Values from experiment

Q: What piezoelectric coefficient e22 has been measured for LiTaO3?
A: 2 C/m².

Q: What piezoelectric coefficient e22 has been measured for LiNbO3 (trigonal)?
A: 2.5 C/m².

Q: What piezoelectric coefficient e22 has been measured for LiNbO3 (299 K)?
A: 2.42 C/m².

Q: What piezoelectric coefficient e22 has been measured for LiNbO3?
A: 2.37 C/m².